composition & method & cohesive energy [kcal/mol] \\
\hline
Cs (enthalpy of formation of gaseous atoms, 298 K) & experiment & 18.7 \\